Reported measurements

| formula | melting point [°C], measured |
|---|---|
| Na3MoCl6 | 608 |
| ClF (solid) | -156 |
| Ag1.68Sn1.25Se3.8 (monoclinic) | 506 |
| (NaPO3)3(H2O)6 | 53 |
| TaC0.89 (congruent, 47 at.% C) | 3985 |
| PuSi (orthorhombic, in N2) | 1576 |
| BF3 | -126.7 |
| BeCl2 | 425 |
| Ag6SnS4Br2 (incongruent) | 439 |
| CeSi2 (congruent) | 1620 |
| WC (mean value) | 2870 |
| NiBe | 1470 |
| Ni (whisker) | 1450 |
| Na2Ti2O5 | 985 |
| KBr (cubic crystal) | 730 |
| NbSi2 (congruent) | 1930 |